- Si ((0/-), activation enthalpy, for NiH complex): defect level below the conduction band (experimental) 0.17 eV
- SiC (P63mc, 4H, ionized acceptor, cubic site, for Ti): defect level below the conduction band (experimental) 0.16 eV
- HfO2 (neutral vacancy, approximate value, for O vacancy): defect level below the conduction band (experimental) 1.2 eV
- Si (ion-implanted impurity, for Cd): defect level below the conduction band (experimental) 0.2 eV
- GaN (deep acceptor, n-type material, for N split interstitial): defect level below the conduction band (experimental) 1 eV
- Ge (acceptor, for Au): defect level below the conduction band (experimental) 0.2 eV
- Si (nitrogen-related deep level, exact centre not established, for N): defect level below the conduction band (experimental) 0.57 eV
- Si ((-/0), proposed identity, for P-vacancy pair): defect level below the conduction band (experimental) 0.45 eV
- Si (acceptor, 2-/- transition, approximate, for divacancy): defect level below the conduction band (experimental) 0.23 eV
- Ge (donor, for self-interstitial): defect level below the conduction band (experimental) 0.04 eV
- CdTe (donor, Cd site, for V): defect level below the conduction band (experimental) 0.76 eV
- GaN (often ascribed to C, for C): defect level below the conduction band (experimental) 3.28 eV